Reported measurements

HPO3 | lab-measured | density 2.17 g/cm³
Al2SiO5 (kyanite) | lab-measured | density 3.59 g/cm³
ScH2 | lab-measured | density 2.851 g/cm³
MnSiF6(H2O)6 | lab-measured | density 1.903 g/cm³